Reported measurements

composition	cohesive energy (lab-measured) [kcal/mol]
Si (enthalpy of atomisation at 298 K, 298 K)	108.4
Cs (sublimation enthalpy at room temperature, 298 K)	18.8
Zn (heat of sublimation at 25 C, 298 K)	31
Sc (heat of sublimation, 0 K)	93